Values from experiment

Q: What Young's modulus has been measured for Si3N4 (α, whisker, along its axis)?
A: 382.2 GPa.

Q: What Young's modulus has been measured for Cu (UNS C10100)?
A: 115 GPa.

Task: give the experimental result for Fe40Ni38Mo4B18 (amorphous).
Answer: Young's modulus 152 GPa

Task: give the experimental result for C (graphite, bulk graphite, approximate).
Answer: Young's modulus 27 GPa

Task: give the experimental result for SiC (ceramic, pressureless sintered, 98-99% SiC, <2% porosity, guideline value).
Answer: Young's modulus 410 GPa

Task: give the experimental result for ZrO2 (ceramic, tetragonal, unirradiated, near-surface layer).
Answer: Young's modulus 214 GPa

Task: give the experimental result for HfN (Fm-3m, NaCl type).
Answer: Young's modulus 464 GPa

Task: give the experimental result for Cu (micron-sized cantilever cut inside a single grain, along [15 12 1]).
Answer: Young's modulus 131 GPa

Task: give the experimental result for Al (representative rounded value).
Answer: Young's modulus 70 GPa

Q: What Young's modulus has been measured for TiO2 (film, 20 nm thick ALD film, from frequency shift and film density)?
A: 60 GPa.

Q: What Young's modulus has been measured for C (Fd-3m, diamond, 293 K)?
A: 1230 GPa.

Q: What Young's modulus has been measured for Al2O3 (R-3c, sapphire, along 60 deg to c)?
A: 345 GPa.